Reported measurements

By experiment, one obtains for InP (298 K) a zone-centre LO phonon of 10.34 THz.
Measurements on ZnSe (cubic) yield a zone-centre LO phonon of 7.6 THz.
Measurements on InAs (F-43m, zincblende) yield a zone-centre LO phonon of 7.01 THz.
Measurements on CdS yield a zone-centre LO phonon of 9.1 THz.